Reported measurements

According to lab measurements, KSiAlO4 (at 589 nm, least principal value) has a refractive index of 1.528.

According to lab measurements, Pt(NH3)2(NO2)2Cl(OH) (isomer with NH3 trans to NO2, least principal value) has a refractive index of 1.756.

In the laboratory, CaCu(AsO4)(OH) (at 589 nm, conichalcite, natural crystal, minor V for As, least principal value) shows a refractive index of 1.8.

In the laboratory, Pb5(PO4)3Cl (P63/m, at 589 nm, pyromorphite, in the basal plane) shows a refractive index of 2.058.

According to lab measurements, Na2H2P2O7(H2O)6 (single listed value) has a refractive index of 1.4645.

In the laboratory, MgSO4(H2O)7 (at 589 nm, orthorhombic, least principal value) shows a refractive index of 1.4326.

According to lab measurements, CaAl2Si4O12(H2O)4 (at 589 nm, laumontite, fully hydrated natural mineral, greatest principal value) has a refractive index of 1.524.

According to lab measurements, NaAl11O17 (P63/mmc, at 589 nm, β-alumina, in the basal plane) has a refractive index of 1.676.